Values from experiment

Task: give the experimental result for Mg0.87Fe0.13SiO3 (Pnma, bridgmanite).
Answer: pressure derivative of the bulk modulus 4.16

Q: What pressure derivative of the bulk modulus has been measured for PbO2 (Pnma, PbCl2 type)?
A: 3.8.

Task: give the experimental result for NaBH4 (tetragonal).
Answer: pressure derivative of the bulk modulus 3.5

Q: What pressure derivative of the bulk modulus has been measured for CsBr (Pm-3m, CsCl structure, from equation-of-state fit)?
A: 5.8.